| formula | unit cell, measured |
|---|---|
| PbWO4 (I41/a, stolzite) | a = 5.46 Å, c = 12.05 Å |
| Eu2Sn2O7 (Fd-3m, pyrochlore) | a = 10.47 Å |
| HfC0.95 (299 K) | a = 4.64 Å |
| Ca2CoFeO5 (brownmillerite) | a = 5.37 Å, b = 11.11 Å, c = 14.78 Å |
| KCrV2O7 (powder, monoclinic) | c = 6.89 Å |
| Fe5(PO4)3(OH)5 (rockbridgeite) | a = 5.17 Å, b = 13.78 Å, c = 16.8 Å |
| KPrS2 (R-3m, α-NaFeO2 type) | a = 4.18 Å, c = 21.75 Å |
| Ga2Rh5As (orthorhombic) | b = 10.21 Å, c = 4.02 Å |
| Ne (Fm-3m, fcc, 4.2 K) | a = 4.43 Å |
| Be (P63/mmc, hcp, along c) | c = 3.59 Å |
| (Cr0.416W0.534Co0.010Ni0.040)5B3 (I4/mcm, M5B3, tetragonal, precipitate in superalloy, typical composition) | a = 5.63 Å, c = 10.7 Å |
| Ba3MnNb2O9 (ceramic, pseudocubic perovskite, 298 K) | a = 4.11 Å |
| Pb5Sb8S17 (plagionite) | a = 13.46 Å |
| Al1.99Cr0.01O3 (R-3c, powder, corundum, natural ruby) | a = 4.75 Å, c = 12.98 Å |
| ZnAl2Se4 (I-4, defect chalcopyrite, 298 K) | a = 5.5 Å, c = 10.9 Å |
| Pu2C3 (body-centred cubic, C-rich composition) | a = 8.13 Å |
| Cd(CN)2 (Pn-3m, anticuprite) | a = 6.32 Å |
| (SnS)6(InS2)4 | a = 11.64 Å, b = 3.78 Å, c = 12.63 Å |
| CoPSe (pararammelsbergite type, 298 K) | b = 5.66 Å |
| Na2BeF4 (β (monoclinic)) | a = 5.5 Å, b = 6.75 Å, c = 9.3 Å |
| Zr92.5Sc13Y2O207.5 (t' (tetragonal), pseudo-cubic fluorite-type cell) | a = 5.09 Å, c = 5.13 Å |
| CaAl3(PO4)(SO4)(OH)6 (R-3m, woodhouseite) | a = 6.98 Å, c = 16.21 Å |
| As3Se5AlCl4 | a = 20.81 Å, b = 12.51 Å, c = 13.68 Å |
| KF(H2O)2 (orthorhombic) | a = 4.06 Å, b = 5.15 Å, c = 8.87 Å |
| NbC0.77 (Fm-3m, B1 (NaCl type)) | a = 4.45 Å |
| Zn5(OH)6(CO3)2 (hydrozincite) | a = 13.48 Å, b = 6.32 Å, c = 5.37 Å |
| NbC (cubic) | a = 4.46 Å |
| Mg3Bi2 (P-3m1, anti-La2O3 type (D5_2)) | a = 4.67 Å, c = 7.4 Å |
| Sr1.03Ga10.81Mg0.58Zr0.58O18.99 (hexagallate) | a = 5.82 Å |
| Pd12Ga4.5As2.5 (hexagonal) | a = 9.43 Å, c = 3.71 Å |
| K6(UO2)(B16O24(OH)8)(H2O)12 (190 K) | a = 12.02 Å, b = 26.45 Å, c = 12.54 Å |
| Ni5Zn21 (D8_1-3) | a = 8.9 Å |